Experimental results

composition, source, diffusion prefactor D0 [cm²/s]
"RbCl (high neutron dose, for Kr, 633 to 973 K)", measured, 0.00079
"Cu0.13Ni0.87 (polycrystal, for Ni, 1323 to 1633 K)", measured, 35
"KCl (for I, 865 to 1009 K)", measured, 80
"Ti (Im-3m, bcc, iodide Ti, purity >99.9%, Fe-59 tracer, for Fe, 1177 to 1557 K)", measured, 0.0085
"Li (second of two exponential terms, 6Li tracer, for Li, 220 to 454 K)", measured, 95
Cr0.218Ni0.782 (for Cr), measured, 0.21
"Pu (polycrystal, γ, for Pu, 463 to 583 K)", measured, 2.1e-05
"Pt (fcc, 14.9 at% Ni, for Ni, 1316 to 1674 K)", measured, 0.000775
"Ge (effective diffusivity, for Au)", measured, 0.0105
"U0.7Zr0.3 (γ, interdiffusion, for Zr, 1223 to 1348 K)", measured, 3.5e-05
"Fe (α, for S, 1023 to 1173 K)", measured, 2.7
"Si0.75Ge0.25 (for Ge, 1143 to 1498 K)", measured, 3022